compound	electron affinity (experimental) [eV]
BaO	1
CdS	4.5
GaAs	4.06
ZnO	4.45
Kr (film, solid, from Xe-doped film, 30 K)	0.28
Ne (solid)	-1.4
SnO2 (film, 5% Mg-doped, spin-coated)	4.73
Kr (solid, from V0, the conduction band bottom relative to vacuum)	0.3